TaC (Fm-3m, NaCl type, for Ta-C) | lab-measured | bond length 2.2 Å
WTe2 (for W-W) | lab-measured | bond length 2.9 Å
PtP2 (Pa-3, pyrite type, for P-P, 298 K) | lab-measured | bond length 2.2 Å
Cs2GeP4O13 (P-1, Cs2TiP4O13 type, Cs2 site, shortest bond, for Cs-O) | lab-measured | bond length 2.9 Å
AgI (4-coordinated form, for Ag-I) | lab-measured | bond length 2.8 Å
As (rhombohedral, for As-As, 293 K) | lab-measured | bond length 2.5 Å
Pu5Pt3 (P63/mcm, Mn5Si3 type, for Pt-Pt) | lab-measured | bond length 3.5 Å
I (Cmce, A14 type, for I-I) | lab-measured | bond length 2.7 Å
Ir (cF4, for Ir-Ir, 298 K) | lab-measured | bond length 2.7 Å
PdAl2Cl8 (P21/c, terminal Cl, for Al-Cl) | lab-measured | bond length 2.1 Å
K3W2Cl9 (bridging Cl, for W-Cl) | lab-measured | bond length 2.5 Å
Sr (P63/mmc, β, hcp (A3), for Sr-Sr, 521 K) | lab-measured | bond length 4.3 Å
NaBH4 (powder, tetragonal, deuterated sample, NaBD4, for B-D, 10 K) | lab-measured | bond length 1.2 Å
NaCa2Al5Si5O20(H2O)6 (thomsonite, mean of four bonds, tetrahedral site Al2, for Al-O) | lab-measured | bond length 1.7 Å
PbO (P4/nmm, litharge (α, tetragonal), for Pb-O) | lab-measured | bond length 2.3 Å
Nb2Se3 (P21/m, Mo2S3 type, within Nb(1) zigzag chains, for Nb-Nb) | lab-measured | bond length 3 Å
BeI2 (tetrahedral metal coordination, for Be-I) | lab-measured | bond length 2.4 Å
SiO2 (amorphous, for Si-O) | lab-measured | bond length 1.6 Å
Ag2O (for Ag-O) | lab-measured | bond length 2 Å
Ne (solid, for Ne-Ne) | lab-measured | bond length 3.1 Å
ZrTe3 (P21/m, ZrSe3 type, variant B, for Te-Te) | lab-measured | bond length 2.8 Å
CaCd2As2 (P-3m1, CaAl2Si2 type, for Cd-As) | lab-measured | bond length 2.7 Å
PtCl4(SCl2)2 (P21/c, for Pt-S) | lab-measured | bond length 2.4 Å
YBa2Cu3O7 (orthorhombic, Cu(1)-O(1) bond, for Cu-O) | lab-measured | bond length 1.8 Å
Al2SiO5 (Pnma, sillimanite, mean over four-coordinated Al2 site, for Al-O) | lab-measured | bond length 1.8 Å
Cu (for Cu-Cu) | lab-measured | bond length 2.6 Å
CdCO3 (otavite, for C-O) | lab-measured | bond length 1.3 Å
K2S2 (hP12, one of two inequivalent S-S dimers, for S-S) | lab-measured | bond length 2.1 Å
NbPS (for Nb-P) | lab-measured | bond length 2.6 Å
CsDyP2O7 (P21/c, shortest of the Cs-O bonds, for Cs-O) | lab-measured | bond length 3.1 Å
Sc3FeC4 (Sc(1) site, for Sc-C) | lab-measured | bond length 2.4 Å
Am (P63/mmc, dhcp, for Am-Am, 298 K) | lab-measured | bond length 3.5 Å